Laboratory data

When Pd (Fm-3m, fcc, for T) is measured, the activation energy of diffusion is 276 meV.

When V (Im-3m, bcc, dilute concentration, for D) is measured, the activation energy of diffusion is 73 meV.

Researchers measured Fe (Im-3m, bcc, positive muon, not hydrogen, for mu+) and found that its activation energy of diffusion is 17 meV.

When Cu (for H, 703 to 908 K) is measured, the activation energy of diffusion is 423 meV.

Researchers measured Cu (Fm-3m, fcc, for T) and found that its activation energy of diffusion is 378 meV.

When Ta (Im-3m, bcc, below 200 K, for H) is measured, the activation energy of diffusion is 40 meV.

Researchers measured LaNi5H6.1 (β, for H) and found that its activation energy of diffusion is 200 meV.

Researchers measured CsHSO4 (tetragonal superprotonic, for H) and found that its activation energy of diffusion is 100 meV.

When TiCr1.8H2.58 (Fd-3m, C15, for H, 180 to 280 K) is measured, the activation energy of diffusion is 250 meV.

Researchers measured Pd (dilute hydrogen limit, for H) and found that its activation energy of diffusion is 236 meV.